Reported measurements

NaCl (Fm-3m, halite, adiabatic modulus) | lab-measured | pressure derivative of the bulk modulus 5.256
CaS | lab-measured | pressure derivative of the bulk modulus 4.2
MgO (Fm-3m, periclase, adiabatic, 300 K) | lab-measured | pressure derivative of the bulk modulus 4.13
Si (Fd-3m, powder, Si136 clathrate, guest-free, third-order Birch-Murnaghan fit, 298 K) | lab-measured | pressure derivative of the bulk modulus 5.2
Mg1.74Fe0.26SiO4 (Imma, wadsleyite, adiabatic) | lab-measured | pressure derivative of the bulk modulus 4.11
MgS | lab-measured | pressure derivative of the bulk modulus 3.7
Mg3Al2Si3O12 (garnet, adiabatic derivative of adiabatic modulus, corrected from isothermal) | lab-measured | pressure derivative of the bulk modulus 4.2
KI (Pm-3m, B2, high-pressure phase, equation-of-state fit extrapolated to zero pressure) | lab-measured | pressure derivative of the bulk modulus 4.3
SiO2 (P3121, α-quartz) | lab-measured | pressure derivative of the bulk modulus 6.2
TlCdF3 (Pm-3m, cubic perovskite, adiabatic modulus, isothermal pressure derivative, 298 K) | lab-measured | pressure derivative of the bulk modulus 7.57
BeO (P63mc, bromellite) | lab-measured | pressure derivative of the bulk modulus 5.5
Fe2.20Mg0.66Ca0.12Mn0.09Al1.96Si3O12 (Ia-3d, garnet, adiabatic modulus) | lab-measured | pressure derivative of the bulk modulus 5.43
Al2O3 (polycrystal, Lucalox, 0-0.4 GPa) | lab-measured | pressure derivative of the bulk modulus 3.98
K2Hg(CN)4 | lab-measured | pressure derivative of the bulk modulus -6.32
SiO2 (P42/mnm, stishovite, isothermal, K0 fixed to separately measured value) | lab-measured | pressure derivative of the bulk modulus 2.8
MgO (adiabatic modulus, tangent at zero pressure, 296 K) | lab-measured | pressure derivative of the bulk modulus 4.49
Ag (isothermal) | lab-measured | pressure derivative of the bulk modulus 5.2
LiBr | lab-measured | pressure derivative of the bulk modulus 5.6
Au (isothermal, 298 K) | lab-measured | pressure derivative of the bulk modulus 5.5
KI (Fm-3m, NaCl structure) | lab-measured | pressure derivative of the bulk modulus 5.56
Ne (solid, 4 K) | lab-measured | pressure derivative of the bulk modulus 9.23
V | lab-measured | pressure derivative of the bulk modulus 4.27
Nb (isothermal, Birch-Murnaghan fit to shock-derived isotherm with bulk modulus fixed at ultrasonic value, 293 K) | lab-measured | pressure derivative of the bulk modulus 3.7
Au0.5758Ni0.4242 (296.5 K) | lab-measured | pressure derivative of the bulk modulus 5.97